Experimental results

Measurements on C (graphite, for U, in the basal plane) yield an activation energy of diffusion of 115 kcal/mol.

By experiment, one obtains for Th (polycrystal, α, for Th, 963 to 1183 K) an activation energy of diffusion of 72 kcal/mol.

Measurements on Cu (Fm-3m, fcc, for As) yield an activation energy of diffusion of 42 kcal/mol.

By experiment, one obtains for Cu (polycrystal, for Tb, 1043 to 1253 K) an activation energy of diffusion of 27 kcal/mol.

Measurements on U (polycrystal, γ, for U, 1073 to 1313 K) yield an activation energy of diffusion of 28 kcal/mol.

By experiment, one obtains for Cu0.454Ni0.546 (for Cu) an activation energy of diffusion of 60 kcal/mol.

By experiment, one obtains for SiO2 (amorphous, isotope Ne-20, for Ne, 713 to 1258 K) an activation energy of diffusion of 11 kcal/mol.

By experiment, one obtains for Pr (polycrystal, α, for Zn, 876 to 1039 K) an activation energy of diffusion of 25 kcal/mol.

Measurements on Ti0.2U0.8 (γ, interdiffusion, for Ti, 1223 to 1348 K) yield an activation energy of diffusion of 33 kcal/mol.

Measurements on Cu (Fm-3m, fcc, for Cu, 971 to 1334 K) yield an activation energy of diffusion of 50 kcal/mol.

Measurements on Co0.806Ni0.194 (for Ni, 1436 to 1683 K) yield an activation energy of diffusion of 68 kcal/mol.

By experiment, one obtains for Ni0.494Al0.506 (δ, for Co, 1423 to 1623 K) an activation energy of diffusion of 52 kcal/mol.

Measurements on Ni (for Au, 973 to 1348 K) yield an activation energy of diffusion of 55 kcal/mol.

By experiment, one obtains for Pu0.967Ga0.033 (polycrystal, δ, for Pu, 613 to 781 K) an activation energy of diffusion of 36 kcal/mol.

Measurements on Au (polycrystal, for Cu, 973 to 1179 K) yield an activation energy of diffusion of 41 kcal/mol.

Measurements on SiO2 (amorphous, isotope Ne-22, for Ne, 713 to 1258 K) yield an activation energy of diffusion of 11 kcal/mol.